Experimental results

Rh (heat of atomization) was studied experimentally, and its cohesive energy equals 138 kcal/mol. As measured, Ar (solid) is found to have a cohesive energy of 1.79 kcal/mol. As measured, Bi (sublimation enthalpy at 25 C to monatomic gas, 298 K) is found to have a cohesive energy of 49.5 kcal/mol. As measured, K (enthalpy of atomisation at 298 K, 298.15 K) is found to have a cohesive energy of 21.31 kcal/mol. B (heat of atomization from standard state, 298 K) was studied experimentally, and its cohesive energy equals 141 kcal/mol. Ni (atomization enthalpy at 298 K, 298 K) was studied experimentally, and its cohesive energy equals 102.8 kcal/mol. As measured, Y (heat of sublimation at 298 K, 298 K) is found to have a cohesive energy of 99.6 kcal/mol. As measured, Ag (enthalpy of atomisation at 298 K, 298 K) is found to have a cohesive energy of 68.4 kcal/mol. AlAs was studied experimentally, and its cohesive energy equals 178.9 kcal/mol. As measured, VB2 (derived from the formation enthalpy) is found to have a cohesive energy of 438.2 kcal/mol. Sr (enthalpy of atomization at 298 K, 298 K) was studied experimentally, and its cohesive energy equals 39.1 kcal/mol. CaF2 was studied experimentally, and its cohesive energy equals 372.6 kcal/mol.